Measured properties

## Hg3S2Cl2 (γ (kenhsuite), orthorhombic, metastable phase, directly measured)
Measured results
density: 6.83 g/cm³

## Cu(UO2)2(AsO4)2(H2O)8 (P42/n, meta-zeunerite)
Measured results
density: 3.64 g/cm³

## CeAl4 (rhombic)
Measured results
density: 4.05 g/cm³

## RbN3 (tetragonal, 298 K)
Measured results
density: 2.79 g/cm³

## CaTiSiO5 (titanite, natural gem, Madagascar)
Measured results
density: 3.52 g/cm³

## Cs(B2P2O8(OH)) (monoclinic)
Measured results
density: 3.189 g/cm³

## Gd (Im-3m, β (bcc), above 1264 °C)
Measured results
density: 7.8 g/cm³

## KAlSi3O8 (microcline, specific gravity, natural mineral)
Measured results
density: 2.6 g/cm³

## VB2 (hexagonal)
Measured results
density: 5.1 g/cm³

## CaF2 (fluorite)
Measured results
density: 3.13 g/cm³

## NH4Cl (solid, 280 K)
Measured results
density: 1.531 g/cm³

## CoO (298 K)
Measured results
density: 6.44 g/cm³

## Cu11.5Sn0.5Sb4S13 (cubic, calculated from X-ray cell)
Measured results
density: 5.0524 g/cm³

## NaClO4(H2O)
Measured results
density: 2 g/cm³

## NaVO3(H2O)2 (P21/c, munirite, measured specific gravity)
Measured results
density: 2.43 g/cm³

## LiI (activated scintillator)
Measured results
density: 4.06 g/cm³

## Mg3Si2O5(OH)4 (chrysotile, asbestos fibres)
Measured results
density: 2.5 g/cm³

## SrMnF6 (R-3m, powder, BaGeF6 type)
Measured results
density: 4.43 g/cm³

## TlSCN (Pbcm, orthorhombic)
Measured results
density: 4.956 g/cm³

## Zr (initial density of shock specimen)
Measured results
density: 6.49 g/cm³

## TiB2 (refractory fibre)
Measured results
density: 4.48 g/cm³

## LaH3 (cubic, 298 K)
Measured results
density: 5.36 g/cm³

## Mg3Pb3TeP2O14 (trigonal, calculated from X-ray cell)
Measured results
density: 5.763 g/cm³

## ZnAs2 (monoclinic)
Measured results
density: 5.08 g/cm³